Laboratory data

As measured, YAlO3 (along a, 298 K) is found to have a thermal conductivity of 11.7 W/(m K).
Au (273 K) was studied experimentally, and its thermal conductivity equals 306 W/(m K).
SiO2 (quartz, along c, 373 K) was studied experimentally, and its thermal conductivity equals 8.3 W/(m K).
As measured, Si3N4 (373 K) is found to have a thermal conductivity of 20 W/(m K).